{"formula": "TlCl", "source": "lab-measured", "cohesive energy [kJ/mol]": 508}
{"formula": "Kr (solid, 0 K)", "source": "lab-measured", "cohesive energy [kJ/mol]": 11}
{"formula": "Nd (enthalpy of sublimation at 298 K, 298 K)", "source": "lab-measured", "cohesive energy [kJ/mol]": 327}
{"formula": "Ca (atomization enthalpy at 298 K, not 0 K, 298 K)", "source": "lab-measured", "cohesive energy [kJ/mol]": 178}
{"formula": "Li (sublimation enthalpy at 298 K, 298 K)", "source": "lab-measured", "cohesive energy [kJ/mol]": 159}
{"formula": "Ca (enthalpy of atomisation at 298 K, not 0 K, 298 K)", "source": "lab-measured", "cohesive energy [kJ/mol]": 178}
{"formula": "Pt (enthalpy of atomization at 298 K, from standard state, 298 K)", "source": "lab-measured", "cohesive energy [kJ/mol]": 566}
{"formula": "Mg (sublimation enthalpy at 25 C, 298 K)", "source": "lab-measured", "cohesive energy [kJ/mol]": 149}
{"formula": "Mn (atomisation enthalpy at 298 K from standard-state element, 298 K)", "source": "lab-measured", "cohesive energy [kJ/mol]": 283}
{"formula": "P (heat of atomization at 25 C, 298 K)", "source": "lab-measured", "cohesive energy [kJ/mol]": 332}
{"formula": "In (heat of sublimation at 0 K, 0 K)", "source": "lab-measured", "cohesive energy [kJ/mol]": 238}
{"formula": "Zn (hcp)", "source": "lab-measured", "cohesive energy [kJ/mol]": 130}